{"formula": "U6Mn (body-centered tetragonal)", "source": "experimental", "unit cell": "a = 10.29 Å, c = 5.24 Å"}
{"formula": "AuSCl5", "source": "experimental", "unit cell": "a = 7.26 Å, b = 9.67 Å, c = 8.27 Å"}
{"formula": "K4OBr2 (I4/mmm, anti-K2NiF4 type)", "source": "experimental", "unit cell": "a = 5.145 Å, c = 16.527 Å"}
{"formula": "C60 (powder, sample with many stacking defects)", "source": "experimental", "unit cell": "a = 14.171 Å"}
{"formula": "Sr11InSb9 (orthorhombic, 120 K)", "source": "experimental", "unit cell": "a = 12.389 Å, b = 13.1 Å, c = 17.497 Å"}
{"formula": "Y0.0030U0.997Be13", "source": "experimental", "unit cell": "a = 10.254 Å"}
{"formula": "Eu2(BN2)Br (trigonal)", "source": "experimental", "unit cell": "a = 4.073 Å, c = 26.589 Å"}
{"formula": "Na (Im-3m, bcc, 5 K)", "source": "experimental", "unit cell": "a = 4.225 Å"}
{"formula": "CeVO3 (orthorhombic, Pnma setting)", "source": "experimental", "unit cell": "a = 5.538 Å, b = 7.786 Å, c = 5.504 Å"}
{"formula": "KCl (cubic)", "source": "experimental", "unit cell": "a = 6.283 Å"}
{"formula": "K7Al7Si7O28(H2O)4 (powder, zeolite J, tetragonal, hydrated, cell dimensions uncertain)", "source": "experimental", "unit cell": "a = 9.45 Å, c = 9.92 Å"}
{"formula": "BaThO3 (perovskite (E2_1), indexed as cubic perovskite type)", "source": "experimental", "unit cell": "a = 4.49 Å"}